Values from experiment

By experiment, one obtains for NaF (for F) an activation energy of diffusion of 298.5 kJ/mol.
Measurements on Cu0.82Sn0.18 (polycrystal, γ, for Sn, 873 to 998 K) yield an activation energy of diffusion of 122.3 kJ/mol.
Measurements on Pb (fcc, for Pb) yield an activation energy of diffusion of 108.4 kJ/mol.
By experiment, one obtains for Fe (Fm-3m, γ, for N) an activation energy of diffusion of 146 kJ/mol.
By experiment, one obtains for Zr0.9744Sn0.0256 (for Zr, 1273 to 1523 K) an activation energy of diffusion of 163 kJ/mol.
Measurements on Pu (δ, for Pu) yield an activation energy of diffusion of 99.4 kJ/mol.
By experiment, one obtains for Al (fcc, for Al) an activation energy of diffusion of 134.7 kJ/mol.
By experiment, one obtains for Fe (α, for Fe) an activation energy of diffusion of 241 kJ/mol.
Measurements on Cu (fcc, for Ni) yield an activation energy of diffusion of 236.17 kJ/mol.
By experiment, one obtains for Ti (α, for P, along c, 973 to 1123 K) an activation energy of diffusion of 138.2 kJ/mol.
By experiment, one obtains for Ni (polycrystal, for Ni) an activation energy of diffusion of 267.1 kJ/mol.
Measurements on Fe2O3 (R-3c, α-alumina structure, for Fe) yield an activation energy of diffusion of 469 kJ/mol.
Measurements on W (lattice diffusion, for Th) yield an activation energy of diffusion of 501.6 kJ/mol.
Measurements on Fe (α, low hydrogen concentration, for H) yield an activation energy of diffusion of 3.4 kJ/mol.
Measurements on Fe (Im-3m, α, for O) yield an activation energy of diffusion of 95 kJ/mol.
By experiment, one obtains for Fe (fcc, for C) an activation energy of diffusion of 142.3 kJ/mol.
By experiment, one obtains for Nb (for O, 1333 to 1923 K) an activation energy of diffusion of 129.8 kJ/mol.
By experiment, one obtains for Ag (protium, absence of trapping, for H) an activation energy of diffusion of 30.1 kJ/mol.
Measurements on Cu (polycrystal, for Hg) yield an activation energy of diffusion of 184 kJ/mol.
By experiment, one obtains for Fe0.8025Cr0.1975 (polycrystal, α, ferromagnetic, for Fe, 848 to 919 K) an activation energy of diffusion of 217.3 kJ/mol.
Measurements on Cr0.047Ni0.953 (polycrystal, for Fe, 1286 to 1536 K) yield an activation energy of diffusion of 285.9 kJ/mol.
By experiment, one obtains for NaCl (Fm-3m, rock salt, for Na) an activation energy of diffusion of 189 kJ/mol.
Measurements on Nb0.65U0.35 (polycrystal, for U, 1473 to 1773 K) yield an activation energy of diffusion of 274.7 kJ/mol.
Measurements on Na (for Na, 273 to 371 K) yield an activation energy of diffusion of 42.2 kJ/mol.